C (Fd-3m, diamond, CVD diamond) | measured | Vickers hardness 10000 kgf/mm²
TaC (microhardness) | measured | Vickers hardness 2150 kgf/mm²
SiC (ceramic, hot-pressed, 1 kg load) | measured | Vickers hardness 2610 kgf/mm²
C (Fd-3m, diamond, approximate value) | measured | Vickers hardness 10000 kgf/mm²